[measured] (Mg0.8Fe0.2)2SiO4 (Fd-3m, spinel, in vacuum, from Grüneisen-theory fit to measured V/V0, 502 K): volume thermal expansion coefficient = 24 10⁻⁶/K